Measured properties

Researchers measured InSb (lower Zn concentration, Q 2.61 eV, for Zn) and found that its diffusion prefactor D0 is 5.3e+07 cm²/s.

When Zr (Im-3m, β (A2, cI2), for Zr, 1167 to 1476 K) is measured, the diffusion prefactor D0 is 2.1e-05 cm²/s.

When C (graphite, for C) is measured, the diffusion prefactor D0 is 7 cm²/s.

Researchers measured Rb (for Rb, 280 to 312 K) and found that its diffusion prefactor D0 is 0.23 cm²/s.

Researchers measured Cu (for Cd) and found that its diffusion prefactor D0 is 0.93 cm²/s.

Researchers measured KAlSi3O8 (orthoclase, for Ar) and found that its diffusion prefactor D0 is 0.0098 cm²/s.

When U (polycrystal, gamma, for U, 1073 to 1343 K) is measured, the diffusion prefactor D0 is 0.00233 cm²/s.

When Mo (for H) is measured, the diffusion prefactor D0 is 0.001 cm²/s.

Researchers measured InAs (F-43m, zinc blende, for Se, 873 to 1173 K) and found that its diffusion prefactor D0 is 12.5 cm²/s.

Researchers measured Si (interstitial diffusion, for S, 1323 to 1643 K) and found that its diffusion prefactor D0 is 0.92 cm²/s.

Researchers measured Nb (α phase (H in solid solution), for H, 293 to 573 K) and found that its diffusion prefactor D0 is 0.0005 cm²/s.

Researchers measured Fe (for C) and found that its diffusion prefactor D0 is 0.02 cm²/s.